Researchers measured YbCu3Mn4O12 (Im-3, A-site-ordered perovskite) and found that its magnetic order is ferrimagnetic. When Er2PtSi3 (re-entrant spin glass below 2.4 K) is measured, the magnetic order is antiferromagnetic.